Experimental results

Ca4Al2(OH)14(H2O)6 (at 589 nm, hydrocalumite, greatest principal value) by measurement -> refractive index 1.6